Reported measurements

CoFe2O4 (Fd-3m, at 780 nm, spinel) by measurement -> reflectance 21 %
GaAs (at 308 nm) by measurement -> reflectance 42 %
Cu3AsS4 (Pmn21, enargite, green light, least principal value) by measurement -> reflectance 24.28 %
PdSbSe (P213, at 589 nm, milotaite, synthetic) by measurement -> reflectance 47 %
C (Fd-3m, at 600 nm, diamond, natural diamond) by measurement -> reflectance 17.17 %
Cu (at 1064 nm, polished surface) by measurement -> reflectance 98 %
Ni (at 700 nm) by measurement -> reflectance 67.8 %
CuS (P63/mmc, covellite, green light, along c) by measurement -> reflectance 27 %
Ag4Pd3Te4 (at 580 nm, sopcheite, R1 of anisotropic polished section) by measurement -> reflectance 43.7 %
Ag2Te (at 586 nm, hessite, natural mineral, mean over grains and orientations) by measurement -> reflectance 37.8 %
Cu (film, at 10600 nm, evaporated film, 298 K) by measurement -> reflectance 99 %
Cu9S5 (digenite, approximate, visible light) by measurement -> reflectance 22 %
Pb3Bi2S6 (Cmcm, at 540 nm, lillianite) by measurement -> reflectance 51.5 %
FeS2 (at 540 nm, pyrite) by measurement -> reflectance 54 %
Hf (at 600 nm, polished, rms roughness 0.19 um, 298 K) by measurement -> reflectance 45 %
Fe2O3 (at 600 nm, haematite) by measurement -> reflectance 27 %
Sn (I41/amd, at 640 nm, tetragonal, R2, lower of two polarisations) by measurement -> reflectance 80.7 %
Pb2Ag3Sb3S8 (at 640 nm, diaphorite) by measurement -> reflectance 37.5 %
CuAs2 (P21/c, at 640 nm, paxite, R2, polished section) by measurement -> reflectance 48.6 %
Bi3Te2S (P-3m1, at 640 nm, sulphotsumoite, R1, lower of two polarised values) by measurement -> reflectance 53.6 %
Fe2TiO4 (Fd-3m, at 589 nm, ulvöspinel, inverse spinel) by measurement -> reflectance 18.4 %
SiC (at 11000 nm, polished surface) by measurement -> reflectance 96 %
Pb3Bi2S6 (lillianite, visible) by measurement -> reflectance 45 %
Pd11Sb2As2 (Fd-3m, at 700 nm, isomertieite, polished section) by measurement -> reflectance 61.1 %